Experimental results

PrCoO3 (orthorhombic) by measurement -> unit cell a = 5.331 Å, b = 5.373 Å, c = 7.587 Å
CoP (MnP type) by measurement -> unit cell a = 5.599 Å, b = 5.076 Å, c = 3.281 Å
Pr0.28Gd0.08Ca0.64MnO3 (300 K) by measurement -> unit cell a = 5.353 Å, b = 5.366 Å, c = 7.548 Å
BaTiO3 (ceramic, tetragonal perovskite) by measurement -> unit cell a = 3.994 Å, c = 4.035 Å
PbBi2S4 (galenobismutite, zero-pressure value from equation-of-state fit) by measurement -> unit cell a = 11.791 Å, b = 14.54 Å, c = 4.076 Å
KNbO3 (orthorhombic perovskite, Amm2) by measurement -> unit cell a = 3.971 Å, b = 5.697 Å, c = 5.723 Å
Fe0.944O (Fm-3m, NaCl type) by measurement -> unit cell a = 4.301 Å
Nb3B4 (Ta3B4 type) by measurement -> unit cell a = 3.305 Å, b = 14.08 Å, c = 3.137 Å
ZnAl2Se4 (chalcopyrite type) by measurement -> unit cell c = 10.88 Å
HoLaS3 (CeTmS3 type, monoclinic, angle is gamma) by measurement -> unit cell a = 11.12 Å, b = 21.32 Å, c = 3.99 Å
CoZn (β1, A13) by measurement -> unit cell a = 6.33 Å
RhBiTe (pyrite-type derivative, 298 K) by measurement -> unit cell a = 6.504 Å
U (α, 298 K) by measurement -> unit cell a = 2.854 Å, b = 5.868 Å, c = 4.956 Å
Nb3Si (Pm-3m, cubic, Cu3Au type) by measurement -> unit cell a = 4.211 Å
Al6(PO4)5(OH)3(H2O)23 (vashegyite) by measurement -> unit cell a = 10.754 Å, b = 14.971 Å, c = 22.675 Å
NiKPO4 by measurement -> unit cell a = 8.64 Å, b = 9.28 Å, c = 4.93 Å
SmI2 (powder, high-temperature form) by measurement -> unit cell a = 15.13 Å, b = 8.15 Å, c = 7.84 Å
Ta3CuAl2C (Fd-3m, eta (filled Ti2Ni type)) by measurement -> unit cell a = 11.62 Å
ZnCr2S4 (Fd-3m, kalininite, spinel, natural mineral with minor Cu, V and Sb) by measurement -> unit cell a = 9.997 Å
TiO2 (P42/mnm, rutile) by measurement -> unit cell a = 4.58 Å
CeO1.688 (bcc) by measurement -> unit cell a = 11.107 Å
Cd2Ge2O6 (diopside type, B2/b setting, unique axis c) by measurement -> unit cell a = 10.204 Å, b = 5.385 Å, c = 9.669 Å
Sr2.5La1.5Mn3O9.98 (tetragonal layered perovskite) by measurement -> unit cell a = 3.875 Å, c = 27.97 Å
ThP (Fm-3m, NaCl type, P-deficient) by measurement -> unit cell a = 5.83 Å
Rb2CuCl4(H2O)2 (P42/mnm, H4_1 (K2CuCl4(H2O)2 type)) by measurement -> unit cell c = 8 Å
C (graphite) by measurement -> unit cell c = 6.707 Å
AgN(CN)2 (P3121) by measurement -> unit cell a = 3.601 Å, c = 22.868 Å
Rb3Sb (Fm-3m, BiF3 type) by measurement -> unit cell a = 8.84 Å
TaSe3 (monoclinic) by measurement -> unit cell a = 10.402 Å, b = 3.495 Å, c = 9.829 Å
LiAgIn2GeS6 (monoclinic) by measurement -> unit cell a = 12.157 Å, c = 12.176 Å
CsC60 (fcc rock-salt, 473 K) by measurement -> unit cell a = 14.13 Å
Yb (Im-3m, γ (bcc), high-temperature phase, above 795 C) by measurement -> unit cell a = 4.44 Å